Experimental results

formula, source, refractive index
"Ca3Al2(SiO4)3 (at 589 nm, grossular, natural mineral)", measured, 1.74
"Ge (at 10000 nm, low resistivity n-type)", measured, 4.0032
"NaCa2Mg5Si7AlO22F2 (at 589 nm, greatest principal value)", measured, 1.624
"Pt(NH3)2Cl4 (isomer with NH3 trans to Cl, least principal value)", measured, 1.842
"UO2Cl2(H2O) (at 589 nm, greatest principal value)", measured, 1.7
"CaWO4 (at 589 nm, scheelite, anisotropic crystal)", measured, 1.92
"Na (at 10150 nm, bulk, measured behind NaCl)", measured, 6.43
"GaP (at 600 nm, cubic (-43m))", measured, 3.315
"BaTiO3 (at 589 nm, orthorhombic, least principal value)", measured, 2.395
"As2Se3 (amorphous, at 3000 nm)", measured, 2.83
"TiO2 (film, at 550 nm, ALD film on Si)", measured, 2.65
"KCl (at 4710 nm, 293 K)", measured, 1.471
"Na2B4O7(H2O)5 (at 589 nm, tincalconite, in the basal plane)", measured, 1.461
"Ca(OH)2 (at 589 nm, portlandite)", measured, 1.575
"Li2GeO3 (Cmc21, at 589 nm, orthorhombic, single value)", measured, 1.73
Sr(NO3)2 (at 589 nm), measured, 1.59
"ZnS (at 589.3 nm, uniaxial (hexagonal) form, along c)", measured, 2.378
"SnO2 (film, rf sputtered in Ar + 28% O2)", measured, 1.95
"BaCO3 (at 589 nm, witherite, least principal value)", measured, 1.521
"SiO2 (amorphous, film, electron-beam-assisted CVD, 250 °C substrate)", measured, 1.467
"Na3Fe(SO4)3(H2O)3 (P-3, at 589 nm, ferrinatrite, along c)", measured, 1.61
"MnCl2 (R-3m, at 589 nm, scacchite, along c)", measured, 1.622
"CaAl3(PO4)(SO4)(OH)6 (at 589 nm, woodhouseite, along c)", measured, 1.647
"CaTiSiO5 (at 589 nm, titanite, mean index)", measured, 1.95
Si (at 700 nm), measured, 3.92
"CaHPO4 (at 589 nm, monetite, middle principal value)", measured, 1.61
"ZnSe (polycrystal, at 2000 nm)", measured, 2.447
Mn (at 546 nm), measured, 1.83
"KF (at 589 nm, cubic)", measured, 1.35
"Si (at 10000 nm, 100 K)", measured, 3.3909
"NH3OHAl(SO4)2(H2O)12 (at 656.3 nm, alum)", measured, 1.4617
"NH4H2PO4 (at 589 nm, tetragonal, along c)", measured, 1.4797